The bandgap is 2.0 eV in Tl2Ge2Se5, against 0.9 eV in SnSe.